{"formula": "FeCO3 (at 589 nm, siderite, least principal value)", "source": "experimental", "refractive index": 1.635}
{"formula": "Ca0.73Mg1.27Si2O6 (at 589 nm, clinopyroxene, least principal value)", "source": "experimental", "refractive index": 1.66}
{"formula": "Cu2Mg2(CO3)(OH)6(H2O)2 (at 589 nm, callaghanite, least principal value)", "source": "experimental", "refractive index": 1.559}
{"formula": "PbSO4 (orthorhombic, single value listed)", "source": "experimental", "refractive index": 1.877}
{"formula": "PbCO3 (Pnma, at 636.4 nm, cerussite, greatest principal value)", "source": "experimental", "refractive index": 2.0618}
{"formula": "TiO2 (P42/mnm, rutile, visible light, along c, 300 K)", "source": "experimental", "refractive index": 2.89}
{"formula": "Ca3Al2(SiO4)3 (at 671 nm, grossular, natural mineral)", "source": "experimental", "refractive index": 1.7394}
{"formula": "BaSO4 (powder, precipitated filler, >97% pure, direction-averaged)", "source": "experimental", "refractive index": 1.64}
{"formula": "Bi2O3 (film, at 550 nm, evaporated)", "source": "experimental", "refractive index": 2.45}
{"formula": "InAs (F-43m, at 1240 nm, zincblende)", "source": "experimental", "refractive index": 3.5}
{"formula": "Si3N4 (amorphous, film, at 632.8 nm, low-pressure CVD on oxidized Si)", "source": "experimental", "refractive index": 1.98}
{"formula": "KB5O8(H2O)4 (Aea2, at 589 nm, santite, least principal value)", "source": "experimental", "refractive index": 1.422}
{"formula": "SiO2 (amorphous, at 656.3 nm, fused rock crystal)", "source": "experimental", "refractive index": 1.4565}
{"formula": "Fe (film, at 650 nm)", "source": "experimental", "refractive index": 2.88}
{"formula": "SiO2 (at 630 nm, quartz, in the basal plane)", "source": "experimental", "refractive index": 1.544}
{"formula": "La2O3 (film, at 330 nm)", "source": "experimental", "refractive index": 1.98}